## U0.8Pu0.2N (Fm-3m, NaCl type)
Measured results
melting point: 3070 K

## Am (bcc)
Measured results
melting point: 1449 K

## Te5O4F22 (trans isomer)
Measured results
melting point: 349 K

## PtF6 (cubic)
Measured results
melting point: 334.45 K

## UN (under 1 bar N2)
Measured results
melting point: 3035 K

## Ge
Measured results
melting point: 1207 K

## Cu2ZnSnSe4
Measured results
melting point: 1081 K

## NH4N(NO2)2 (solid, approximate)
Measured results
melting point: 364 K